Laboratory data

compound & method & transverse speed of sound [km/s] \\
\hline
Ni2SiO4 (Fd-3m, polycrystal, spinel, sample density 5.12 g/cm3) & experiment & 4.5 \\
Ni (approximate) & experiment & 3 \\
CdS (hexagonal, polarised along [001], along [100], 293 K) & experiment & 1.7565 \\
CaMgSi2O6 (diopside, displacement along [-101], along [101]) & experiment & 4.45 \\
H2O (polycrystal, ice) & experiment & 1.93 \\
Si (polarised along in-plane <110>, along [110], 298 K) & experiment & 4.674 \\
KAlSi3O8 (orthoclase) & experiment & 3.09 \\
CaO (isotropic average from elastic moduli, 1200 K) & experiment & 4.571 \\